Experimental results

composition & method & standard entropy [J/(mol K)] \\
\hline
XeF6 (solid, 298.15 K) & experiment & 210 \\